Laboratory data

formula	elastic constant C12 (experimental) [GPa]
LiH (7Li isotope, adiabatic, 298 K)	15